The forbidden gap of AgAlSnSe4 is about 1.85 eV. What is the forbidden gap of cerium dialuminide? It has none, as it is a metal.